formula, source, refractive index
"BaSi2Al2O8 (at 589 nm, celsian, greatest principal value)", measured, 1.6
"MgO (Fm-3m, at 589 nm, periclase)", measured, 1.75